composition & method & magnetic order \\
\hline
CrI3 (bulk, out-of-plane spins) & experiment & ferromagnetic \\
HoRh4B4 (easy axis) & experiment & ferromagnetic \\
Ho0.5Tb0.5 (planar ferromagnet, helical at higher temperature) & experiment & ferromagnetic \\
CrBr3 (hexagonal layer) & experiment & ferromagnetic \\
Gd3Al2 (polycrystal) & experiment & ferromagnetic \\
Bi0.5Sr0.25Pb0.25Fe0.5Mn0.25Ti0.25O3 (ceramic, double perovskite, spin-frustrated) & experiment & ferromagnetic \\
Nd (hcp) & experiment & antiferromagnetic \\
MnSe (atomically ordered) & experiment & antiferromagnetic \\